Reported measurements

As measured, Pt0.95W0.05 (electrical conductivity) is found to have a resistivity of 42 μΩ cm.

Nb (99.2 wt% Nb, 0.3 wt% Ta, 1660 K) was studied experimentally, and its resistivity equals 66 μΩ cm.

As measured, V3Si (Pm-3n, A15, 300 K) is found to have a resistivity of 75 μΩ cm.

As measured, Tm (ideal, residual resistivity subtracted, 150 K) is found to have a resistivity of 38 μΩ cm.

Sn (polycrystal, 99.8+% pure, 293 K) was studied experimentally, and its resistivity equals 12 μΩ cm.

As measured, Pb (cable sheath material, 293 K) is found to have a resistivity of 21 μΩ cm.

Ti (commercial purity) was studied experimentally, and its resistivity equals 47 μΩ cm.

As measured, Sm (ideal, residual resistivity subtracted, 273 K) is found to have a resistivity of 88 μΩ cm.

As measured, K (273 K) is found to have a resistivity of 6.6 μΩ cm.

Fe (600 K) was studied experimentally, and its resistivity equals 33 μΩ cm.

Pr (polycrystal, α, 298 K) was studied experimentally, and its resistivity equals 70 μΩ cm.

Fe (electrolytic iron, 293 K) was studied experimentally, and its resistivity equals 10 μΩ cm.